formula & method & band gap [eV] \\
\hline
Ga2Te3 (α, indirect forbidden, optical, 300 K) & experiment & 0.94 \\
WSe2 (2H, indirect, bulk) & experiment & 1.2 \\
Hg0.8Cd0.2Te (F-43m, zincblende, 0 K) & experiment & 0.06 \\
AlSb (indirect, conduction minimum at X) & experiment & 1.6 \\